Measurements on ZnSiAs2 (I-42d, 2.2e+16 carriers per cm³, chalcopyrite, doped with 1 wt% Mn, p-type, 293 K) yield a hole mobility of 1.33 cm²/(V s).
Measurements on Se (amorphous, film, 298 K) yield a hole mobility of 0.13 cm²/(V s).
By experiment, one obtains for C (Fd-3m, diamond, type IIb, p-type, 300 K) a hole mobility of 1550 cm²/(V s).
Measurements on SrCu2O2 (film, 6.1e+17 carriers per cm³, p-type, K-doped, Hall) yield a hole mobility of 0.46 cm²/(V s).